Laboratory data

compound, source, bulk modulus [GPa]
Ag (adiabatic), measured, 105